Task: give the experimental result for ZnTe (F-43m, at 1030 nm, zincblende).
Answer: refractive index 2.8